KH2PO4 (clamped, along c, 298 K) was studied experimentally, and its static permittivity equals 20.